Reported measurements

[measured] Cu (heat of sublimation at 25 C, 298 K): cohesive energy = 3.54 eV per atom
[measured] Cr2O3: cohesive energy = 5.56 eV per atom
[measured] Sb (sublimation energy): cohesive energy = 2.7 eV per atom
[measured] Zr (hexagonal): cohesive energy = 6.25 eV per atom
[measured] SnI2: cohesive energy = 2.27 eV per atom
[measured] I2 (atomisation enthalpy at 298 K, 298 K): cohesive energy = 1.11 eV per atom
[measured] Ti7O13 (triclinic, 0 K): cohesive energy = 6.5599 eV per atom
[measured] Ti (heat of sublimation to atoms): cohesive energy = 4.9 eV per atom
[measured] Th: cohesive energy = 6.29 eV per atom
[measured] Cr (heat of vaporization at room temperature, 298 K): cohesive energy = 4.24 eV per atom
[measured] Au (sublimation enthalpy): cohesive energy = 3.57 eV per atom
[measured] Bi (0 K): cohesive energy = 2.15 eV per atom
[measured] Re (0 K): cohesive energy = 8.03 eV per atom
[measured] Ru (hexagonal): cohesive energy = 6.62 eV per atom
[measured] Pb (heat of sublimation): cohesive energy = 2.03 eV per atom
[measured] InN (P63mc, wurtzite): cohesive energy = 3.98 eV per atom
[measured] LaBr3: cohesive energy = 4.32 eV per atom
[measured] Cu: cohesive energy = 3.48 eV per atom
[measured] Ag (heat of atomization): cohesive energy = 2.94 eV per atom
[measured] I (standard enthalpy of atomization, not 0 K, 298 K): cohesive energy = 1.114 eV per atom
[measured] Zr (sublimation energy): cohesive energy = 6.31 eV per atom
[measured] NaCl (Fm-3m, NaCl structure): cohesive energy = 3.31 eV per atom
[measured] Cr (0 K): cohesive energy = 4.1 eV per atom
[measured] Na (heat of atomization): cohesive energy = 1.08 eV per atom